Laboratory data

compound	unit cell (experimental)
SrFe12O19 (M-type hexaferrite)	a = 5.864 Å, c = 23.03 Å
Na2CoCl4 (powder, chrysoberyl type)	a = 13.713 Å, b = 8.073 Å, c = 6.428 Å
Mn5Ge3 (P63/mcm, Mn5Si3 type)	a = 7.18 Å
BaAl2Si2O8 (hexacelsian)	a = 5.313 Å, c = 7.805 Å
Pb2Ag3Sb3S8 (diaphorite)	a = 15.849 Å
Al71.5Co25.5Ni3 (pentagonal quasicrystal, period along fivefold axis, annealed at 1160 C)	c = 8.2 Å
Np (orthorhombic, 298 K)	a = 6.663 Å, b = 4.723 Å, c = 4.887 Å
GaTb (CrB type)	a = 4.311 Å, b = 10.939 Å, c = 4.085 Å
PrTiO2N (orthorhombic perovskite)	a = 5.547 Å, b = 7.814 Å, c = 5.551 Å
PbSeO3 (molybdomenite)	a = 4.552 Å, b = 5.525 Å, c = 6.633 Å
K2SO4 (β)	a = 7.485 Å, b = 5.726 Å, c = 10.067 Å
Mg2TiO4 (Fd-3m, spinel, inverse spinel)	a = 8.44 Å